Si (concentration dependence not taken into account, for Tl, 1378 to 1633 K) | lab-measured | activation energy of diffusion 3.9 eV
Zn (P63/mmc, hcp, for Zn, along c, 513 to 683 K) | lab-measured | activation energy of diffusion 0.94 eV
Si (for Ir, 1223 to 1523 K) | lab-measured | activation energy of diffusion 1.3 eV
Si (interstitial, for Au) | lab-measured | activation energy of diffusion 0.39 eV
Ni (fcc, for D, 125 to 160 K) | lab-measured | activation energy of diffusion 0.395 eV
Al (lattice diffusion, for Co) | lab-measured | activation energy of diffusion 1.8 eV
GaAs (film, donor Si, delta-doped layer on (001), SiN-capped anneal, for Si, along [001], 1023 to 1223 K) | lab-measured | activation energy of diffusion 2.48 eV
Si (singly positive vacancy term, at n = ni, for B) | lab-measured | activation energy of diffusion 3.46 eV